By experiment, one obtains for Sn (atomisation enthalpy at 298.15 K, 298.15 K) a cohesive energy of 302 kJ/mol.
By experiment, one obtains for Mo (enthalpy of atomisation at 298.15 K, 298.15 K) a cohesive energy of 658.1 kJ/mol.
By experiment, one obtains for P (standard enthalpy of atomization) a cohesive energy of 316.5 kJ/mol.
Measurements on Fe (sublimation enthalpy to atoms) yield a cohesive energy of 415.5 kJ/mol.
By experiment, one obtains for Cs (standard enthalpy of atomisation, not 0 K, 298 K) a cohesive energy of 78.2 kJ/mol.
By experiment, one obtains for LiCl (standard enthalpy of atomisation at 298 K, 298 K) a cohesive energy of 689.66 kJ/mol.
By experiment, one obtains for S (enthalpy of atomization) a cohesive energy of 279 kJ/mol.
Measurements on Cd (atomisation enthalpy at 298 K, from standard state, 298 K) yield a cohesive energy of 110 kJ/mol.